Reported measurements

## ZnIn2S4 (P63mc, polytype IIb, 300 K)
Lab-measured results
unit cell: a = 3.85 Å, c = 24.68 Å

## Co (αCo (fcc))
Lab-measured results
unit cell: a = 3.554 Å

## Ni49Mn27Al24 (film, sputtered, annealed 1 h at 500 C, A2-disordered, Heusler (L21-type) cell)
Lab-measured results
unit cell: a = 5.85 Å

## Dy(OH)3 (P63/m)
Lab-measured results
unit cell: a = 6.28 Å, c = 3.57 Å

## ZnSO4(H2O)7 (goslarite)
Lab-measured results
unit cell: a = 11.799 Å, b = 12.05 Å, c = 6.822 Å

## SiO2 (P63/mmc, tridymite)
Lab-measured results
unit cell: a = 5.046 Å, c = 8.256 Å

## Ar (P63/mmc, hexagonal close packed, metastable phase, 21 K)
Lab-measured results
unit cell: a = 3.76 Å, c = 6.141 Å

## ScFeSi2 (MnTiSi2 type)
Lab-measured results
unit cell: a = 8.96 Å, b = 9.745 Å

## LiZnVO4 (spinel (high-pressure form))
Lab-measured results
unit cell: a = 8.31 Å

## Ba2Co9O14 (R-3m, ceramic)
Lab-measured results
unit cell: a = 5.7 Å, c = 28.926 Å

## Ba4BiPb2TlO12 (powder, orthorhombic)
Lab-measured results
unit cell: a = 6.077 Å, b = 6.059 Å, c = 8.558 Å

## YbS1.7 (P4/nmm, Cu2Sb type)
Lab-measured results
unit cell: a = 3.842 Å, c = 7.747 Å

## Y2Fe3Si5 (P4/mnc, Sc2Fe3Si5 type)
Lab-measured results
unit cell: a = 10.43 Å, c = 5.47 Å

## PrNiGa2 (NdNiGa2 type)
Lab-measured results
unit cell: a = 4.2 Å, b = 17.59 Å, c = 4.15 Å

## Ti5Si3 (P63/mcm, D8_8, Mn5Si3 type)
Lab-measured results
unit cell: a = 7.47 Å, c = 5.16 Å

## Mn (beta-Mn)
Lab-measured results
unit cell: a = 6.315 Å

## Cu2ZnSiSe4 (orthorhombic wurtz-stannite)
Lab-measured results
unit cell: a = 7.83 Å, b = 6.73 Å, c = 6.44 Å

## Si (P63/mmc, δ-Si, α-La type, decompressed from β-Si)
Lab-measured results
unit cell: a = 3.8 Å, c = 6.28 Å

## NSSb2F11 (293 K)
Lab-measured results
unit cell: a = 8.374 Å, b = 11.792 Å, c = 10.108 Å

## Sr3Br2CBN (orthorhombic)
Lab-measured results
unit cell: a = 14.484 Å, b = 4.055 Å, c = 11.701 Å

## CoV2O4 (Fd-3m, spinel)
Lab-measured results
unit cell: a = 8.396 Å

## AgGaGeSe4 (tetragonal, solid solution, 50 mol% GeSe2, 550 C sample)
Lab-measured results
unit cell: a = 5.816 Å, c = 10.374 Å

## Cu2HgGeS4 (tetragonal, low-temperature modification)
Lab-measured results
unit cell: a = 5.49 Å

## CeHTe (tetragonal)
Lab-measured results
unit cell: a = 4.45 Å, c = 9.1 Å